The accepted value for the energy gap of zinc silicon arsenide (ZnSiAs2) is approximately 1.7 eV.

How wide is the energy gap in Ce3Cl(SiS4)2? It's 2.77 eV.

Cd4SiSe6 exhibits an energy gap of 1.95 eV.

Hafnium disilicide is metallic, so its energy gap is 0 eV.